## Ca2Mn3(PO4)3O2(H2O)3 (P21/c, at 589 nm, pararobertsite, greatest principal value)
Measured results
refractive index: 1.83

## Be2BO3(OH) (at 589 nm, hambergite, orthorhombic, biaxial crystal)
Measured results
refractive index: 1.5873

## CuFe6(PO4)4(OH)8(H2O)4 (at 589 nm, chalcosiderite)
Measured results
refractive index: 1.84

## Si3N4 (amorphous, film, LPCVD, annealed about 1050 C)
Measured results
refractive index: 2

## ZnS (F-43m, zincblende, n0)
Measured results
refractive index: 2.36

## BeO (at 440 nm, along c, 295.55 K)
Measured results
refractive index: 1.7456

## CaSiO3
Measured results
refractive index: 1.62

## Na12Ca3Fe2Si12O36 (Pnnm, at 589 nm, imandrite, natural mineral, Fe partly substituted by Mn, Ti, Zr, middle principal value)
Measured results
refractive index: 1.608